[lab-measured] Nb (proximity junction data, tunnelling): electron–phonon coupling constant = 0.93